Reported measurements

[lab-measured] CuY (Pm-3m, CsCl type): unit cell = a = 3.477 Å
[lab-measured] La (Im-3m, bcc, high-temperature phase, above 865 C): unit cell = a = 4.26 Å